Experiments find that Al2O3 (500 gm load, approximate average over grain sizes, 298 K) has a Vickers hardness of 19 GPa. Experiments find that GaN has a Vickers hardness of 12 GPa.